composition, source, linear thermal expansion coefficient [10⁻⁶/K]
"Zn (polycrystal, textured sheet rolled to 0.65 mm, along rolling direction)", experimental, 21
Zn (200 K), experimental, 28.8